Q: What unit cell has been measured for TlFeS2 (raguinite)?
A: a = 12.4 Å, b = 10.44 Å, c = 5.26 Å.

Task: give the experimental result for Ni1.5Sn (P63/mmc, NiAs type).
Answer: unit cell a = 4.08 Å, c = 5.17 Å

Q: What unit cell has been measured for Tl2LiCrF6 (R-3m, 12L elpasolite, Cs2NaCrF6 type, metastable high-pressure form)?
A: a = 5.915 Å, c = 28.78 Å.

Task: give the experimental result for PtTi (B19).
Answer: unit cell a = 4.592 Å, b = 2.761 Å, c = 4.838 Å

Q: What unit cell has been measured for Fe2CuO4 (tetragonal spinel, pseudocubic spinel cell, 298 K)?
A: a = 8.22 Å, c = 8.7 Å.

Q: What unit cell has been measured for ErRu1.1Sn3.6 (tetragonal, approximate composition)?
A: a = 13.73 Å, c = 9.671 Å.

Q: What unit cell has been measured for Pb2FeF6 (P42/nbc, tetragonal)?
A: a = 7.97 Å, c = 16.66 Å.

Task: give the experimental result for MoN0.4 (powder, β).
Answer: unit cell a = 4.2 Å, c = 8.01 Å

Q: What unit cell has been measured for GeTe (Fm-3m, rocksalt)?
A: a = 6.01 Å.

Task: give the experimental result for Al80Pd10Os10 (decagonal quasicrystal, period along tenfold axis, rounded, along c).
Answer: unit cell c = 16 Å

Task: give the experimental result for SmCrO3 (orthorhombic).
Answer: unit cell c = 7.643 Å

Task: give the experimental result for PbO (P4/nmm, litharge (red, α, B10 type)).
Answer: unit cell a = 3.96 Å

Task: give the experimental result for NbTe4 (tetragonal).
Answer: unit cell a = 12.998 Å, c = 20.511 Å

Task: give the experimental result for Na2AmO3 (monoclinic).
Answer: unit cell a = 5.92 Å, b = 10.26 Å, c = 11.23 Å

Task: give the experimental result for C0.7N0.3Sr2CuO5.35 (powder, M-1201 type, tetragonal, nominal starting composition, high-pressure synthesis).
Answer: unit cell a = 3.898 Å, c = 7.468 Å

Task: give the experimental result for Mn2CoAl (F-43m, film, inverse Heusler, bulk-like polycrystalline).
Answer: unit cell a = 5.798 Å

Task: give the experimental result for Al(BH4)3(NH3BH3) (α).
Answer: unit cell a = 7.859 Å, b = 6.865 Å, c = 15.714 Å

Q: What unit cell has been measured for Si3N4 (P63, polycrystal, β)?
A: a = 7.608 Å, c = 2.911 Å.

Q: What unit cell has been measured for Rb2TeCl6 (Fm-3m, K2PtCl6 type)?
A: a = 10.233 Å.

Q: What unit cell has been measured for HgPdF6 (R-3, LiSbF6 type)?
A: a = 5 Å, c = 14.2 Å.

Task: give the experimental result for TiBe3 (R-3m, NbBe3 type).
Answer: unit cell a = 4.49 Å, c = 21.32 Å

Task: give the experimental result for SiO2 (low quartz).
Answer: unit cell a = 4.91 Å, c = 5.41 Å

Task: give the experimental result for Sn2ClF3.
Answer: unit cell a = 7.88 Å, b = 7.88 Å, c = 7.88 Å

Task: give the experimental result for NaN3 (α).
Answer: unit cell a = 6.211 Å, b = 3.658 Å, c = 5.323 Å